Experimental results

NaAlSi0.67Ge0.33 was studied experimentally, and its superconducting temperature equals 5.6 K.